When PbTiO3 (film, at 1 kHz, 1 mol% Nb doped, (001) oriented, along c) is measured, the static permittivity is 170. When Pr(Mg0.5Ti0.5)O3 (ceramic, at microwave frequency) is measured, the static permittivity is 28. Researchers measured Ba3Co0.7Zn0.3Nb2O9 (ceramic, at 4 GHz, 0.4 wt% CeO2 added) and found that its static permittivity is 34.5. Researchers measured BaWO4 (ceramic, microwave frequency) and found that its static permittivity is 8. Researchers measured MnO2 (P42/mnm, pyrolusite, at 1 MHz) and found that its static permittivity is 12.8. When PbZr0.45Ti0.55O3 (film, at 1 kHz, oriented film, along [100]) is measured, the static permittivity is 650. Researchers measured PbZr0.41Ti0.51Ni0.027Sb0.054O3 (ceramic, poled, eps33 at constant stress, 0.5 wt% MnO2 added) and found that its static permittivity is 1250. When HfO2 (film) is measured, the static permittivity is 21. When TlNO3 (at 75 cm wavelength (400 MHz)) is measured, the static permittivity is 16.5. When BaSO4 (barytes, along a) is measured, the static permittivity is 7.65. Researchers measured K2Ni(SO4)2(H2O)6 (along a) and found that its static permittivity is 7.06. When C (Fd-3m, film, diamond, CVD diamond coating) is measured, the static permittivity is 5.5. Researchers measured Al2O3 (sapphire, at 1 MHz, along c) and found that its static permittivity is 11.5. Researchers measured BaTiO3 (P4mm, ceramic, tetragonal perovskite, approximate maximum, grain size 0.8-1.0 um, 298 K) and found that its static permittivity is 5000. Researchers measured Pb(Mg0.333Nb0.667)0.9Ti0.1O3 (ceramic) and found that its static permittivity is 24000. Researchers measured TiO2 (ceramic, sintered, at 0.3-10 GHz) and found that its static permittivity is 90. Researchers measured NaClO4 (at 60 MHz, 298 K) and found that its static permittivity is 5.4. Researchers measured BaZr0.30Ti0.70O3 (film, perovskite, polycrystalline 0.4 um film on Pt/Ti/SiO2/Si, zero field, low frequency, 293 K) and found that its static permittivity is 485. Researchers measured Ba3.9Sm9.4Ti18O54 (ceramic, microwave frequency, hot-pressed) and found that its static permittivity is 84. When Ba2NaNb5O15 (mm2, eps33, clamped, along c) is measured, the static permittivity is 32. Researchers measured Si (at 10 GHz, semi-insulating, approximate) and found that its static permittivity is 12. Researchers measured S (orthorhombic, static (infinite wavelength), along b) and found that its static permittivity is 3.85. Researchers measured TlBr (cubic) and found that its static permittivity is 30.6. When LiTaO3 (along polar axis) is measured, the static permittivity is 43. Researchers measured CaF2 (as-cleaved, at 100 Hz and 1 MHz, 303 K) and found that its static permittivity is 6.8. Researchers measured SrTiO3 (ceramic, at 1 MHz) and found that its static permittivity is 240. When S (at 0.1-1 kHz, along c, 298 K) is measured, the static permittivity is 4.44. When AgGaS2 (I-42d, along c, 300 K) is measured, the static permittivity is 8.21. Researchers measured TiO2 (P42/mnm, rutile, along a) and found that its static permittivity is 85. When SiO2 (α-quartz, unclamped, in the basal plane) is measured, the static permittivity is 4.52. Researchers measured SrCO3 (strontianite, at 167 kHz) and found that its static permittivity is 8.85. Researchers measured CaBi2Ta2O9 (ceramic, 298 K) and found that its static permittivity is 81.